BaZn(SCN)4(H2O)7 (tetragonal, calculated from X-ray cell) by measurement -> density 2 g/cm³
WO3 (specific gravity) by measurement -> density 7.1369 g/cm³
CoI2 (β, 298 K) by measurement -> density 5.45 g/cm³
Nd4Ge3S12 (R3c, rhombohedral R3c) by measurement -> density 4.59 g/cm³
CuCrSnSe4 (cubic, X-ray density from lattice parameter) by measurement -> density 5.962 g/cm³
CuFe0.53Ge0.47S2 (tetragonal) by measurement -> density 4.25 g/cm³
SiO2 (quartz, smoky quartz) by measurement -> density 2.65 g/cm³
PbO (Pba2, massicot, yellow, orthorhombic, 300 K) by measurement -> density 9.641 g/cm³
ZnS (F-43m, sphalerite) by measurement -> density 4.1 g/cm³
Ca5(PO4)3Cl (P63/m, chlorapatite, X-ray density, 298 K) by measurement -> density 3.178 g/cm³
MnCr2O4 (Fd-3m, spinel) by measurement -> density 4.951 g/cm³
Ca5(PO4)3(OH) (hydroxyapatite, theoretical (fully dense) density) by measurement -> density 3.16 g/cm³
CdTe (P63mc, wurtzite, 300 K) by measurement -> density 5.9 g/cm³
SmPb2BiS5 (orthorhombic, experimental density) by measurement -> density 6.72 g/cm³
FeVO4 (P-1) by measurement -> density 3.6 g/cm³
CaSiO3 (wollastonite, X-ray density, as specific gravity) by measurement -> density 2.96 g/cm³